Task: give the experimental result for CsBH4 (298 K).
Answer: formation enthalpy -264 kJ/mol

Q: What formation enthalpy has been measured for Ca(ClO3)2 (298 K)?
A: -757 kJ/mol.

Q: What formation enthalpy has been measured for TiBr2 (powder, 298 K)?
A: -405.43 kJ/mol.

Task: give the experimental result for ThO2 (cubic, 298 K).
Answer: formation enthalpy -1220 kJ/mol

Q: What formation enthalpy has been measured for CdS (greenockite)?
A: -149.6 kJ/mol.

Task: give the experimental result for VI2 (P-3m1, CdI2 type).
Answer: formation enthalpy -252 kJ/mol

Q: What formation enthalpy has been measured for Al2O3 (R-3c, α)?
A: -1674.4 kJ/mol.

Task: give the experimental result for WO2.72.
Answer: formation enthalpy -781.2 kJ/mol

Q: What formation enthalpy has been measured for MnB2 (298 K)?
A: -94.2 kJ/mol.

Task: give the experimental result for NaBH4 (298 K).
Answer: formation enthalpy -189 kJ/mol

Q: What formation enthalpy has been measured for Zr(HPO4)2 (298 K)?
A: -3167.9 kJ/mol.

Q: What formation enthalpy has been measured for InS (orthorhombic, 298 K)?
A: -133.9 kJ/mol.

Q: What formation enthalpy has been measured for LiF (298 K)?
A: -617 kJ/mol.

Task: give the experimental result for DyCl3 (298 K).
Answer: formation enthalpy -988 kJ/mol

Task: give the experimental result for CaSO4(H2O)0.5 (α, 298.15 K).
Answer: formation enthalpy -1575.2 kJ/mol

Q: What formation enthalpy has been measured for NaAl3Si3O10(OH)2 (paragonite, ordered, 298 K)?
A: -5949.3 kJ/mol.

Q: What formation enthalpy has been measured for Tb2(SeO4)3(H2O)8 (298.15 K)?
A: -5426.1 kJ/mol.

Q: What formation enthalpy has been measured for Sr(NO3)2 (298 K)?
A: -976.6 kJ/mol.

Task: give the experimental result for BaSO4 (orthorhombic).
Answer: formation enthalpy -1458 kJ/mol

Q: What formation enthalpy has been measured for CdF2 (298 K)?
A: -698.7 kJ/mol.

Task: give the experimental result for MnF2 (298 K).
Answer: formation enthalpy -854.4 kJ/mol

Q: What formation enthalpy has been measured for MgSiO3 (garnet, 298 K)?
A: -1513 kJ/mol.

Q: What formation enthalpy has been measured for Co2SiO4 (orthorhombic)?
A: -1411 kJ/mol.

Q: What formation enthalpy has been measured for Cd3N2 (298 K)?
A: 158 kJ/mol.